TiO2 (TiO2(B)) by measurement -> monoclinic angle β 107.05 °
Cd6V2Se5O21 (monoclinic) by measurement -> monoclinic angle β 93.95 °
Ca4Al8Si16O48(H2O)14 (laumontite (leonhardite variety), partially dehydrated, 298 K) by measurement -> monoclinic angle β 112.7 °
H1.7MoO3 by measurement -> monoclinic angle β 93.9 °
FePO4 (powder, monoclinic) by measurement -> monoclinic angle β 95.694 °
KGaGe1.37Sn0.63Se6 (monoclinic) by measurement -> monoclinic angle β 116.83 °
OsPS (arsenopyrite type, 298 K) by measurement -> monoclinic angle β 110.8 °
Nb6C5 (δ') by measurement -> monoclinic angle β 109.47 °
Bi2O3 (bismite) by measurement -> monoclinic angle β 112.58 °
As4S4 (alacranite (beta, high-temperature form)) by measurement -> monoclinic angle β 102.01 °
Ag4Pb4Sb12S24 (andorite IV (quatrandorite), monoclinic) by measurement -> monoclinic angle β 90.008 °
Ba2CdNiAl2F14 (BaMnGaF7 type) by measurement -> monoclinic angle β 91.53 °
Ag2Pd3Se4 (chrisstanleyite, monoclinic) by measurement -> monoclinic angle β 115 °
Li3ZrSe3 by measurement -> monoclinic angle β 99.1 °
Cu2Ba14In4N7 (monoclinic) by measurement -> monoclinic angle β 102.26 °
Ca2SiO3(OH)2 (hillebrandite, pseudo-orthorhombic, monoclinic symmetry uncertain) by measurement -> monoclinic angle β 90 °
Pu (β (monoclinic, I2/m), high-temperature phase, above 125 C) by measurement -> monoclinic angle β 92.13 °
SrCoP2O7 (form I, alpha-Ca2P2O7 type) by measurement -> monoclinic angle β 90.133 °
Na3MgCO3PO4 (bradleyite) by measurement -> monoclinic angle β 90.4 °
KNa2Ca2Si8O19(OH)(H2O)6 (mountainite) by measurement -> monoclinic angle β 105.75 °
NH4Nd(SO4)2(H2O)4 by measurement -> monoclinic angle β 96.2 °
Sr2DyMoO6 (double perovskite) by measurement -> monoclinic angle β 90.24 °
Sr2InF7 (monoclinic) by measurement -> monoclinic angle β 90.54 °
LiSiON (β, monoclinic) by measurement -> monoclinic angle β 90.51 °
ReCl5 by measurement -> monoclinic angle β 109.1 °
Nb2Se3 (Mo2S3 type) by measurement -> monoclinic angle β 103.39 °
Fe3(PO4)2(H2O)8 (vivianite, 298 K) by measurement -> monoclinic angle β 104.5 °
MgSO4(H2O) (kieserite) by measurement -> monoclinic angle β 116.17 °
K3LuCl6 (powder, K3MoCl6 type, 298 K) by measurement -> monoclinic angle β 109.79 °
Sr2(BN2)I (monoclinic) by measurement -> monoclinic angle β 90.87 °
PrPO4 (monoclinic) by measurement -> monoclinic angle β 103.63 °
AgPO3 (NaPO3 (A) type) by measurement -> monoclinic angle β 93.5 °